Values from experiment

- BaB2O4 (R3c, at 532 nm, β, along c): refractive index (experimental) 1.5555
- InN (at 620 nm): refractive index (experimental) 2.65
- Cs2S2O6 (P321, at 589 nm, trigonal, least principal value): refractive index (experimental) 1.523
- Y2SiO5 (at 633 nm, printed as n_xy): refractive index (experimental) 1.785
- NaAlSiO4 (at 589 nm, nepheline, along c): refractive index (experimental) 1.528
- LiNaMn8Si10O28(OH)2 (at 589 nm, nambulite): refractive index (experimental) 1.71
- ZnS (polycrystal, at 13000 nm): refractive index (experimental) 2.1507
- NaHSi2O5(H2O) (Fdd2, at 589 nm, grumantite, least principal value): refractive index (experimental) 1.494
- CaSO4(H2O)2 (visible light): refractive index (experimental) 1.525
- Ca4.981Fe0.930Mn0.123Si5.985O18 (at 589 nm, ferrobustamite, greatest principal value): refractive index (experimental) 1.653
- LaF3 (film, at 200 nm, ion beam sputtered): refractive index (experimental) 1.82
- MnTiO3 (R-3, at 671 nm, pyrophanite, natural mineral, in the basal plane): refractive index (experimental) 2.441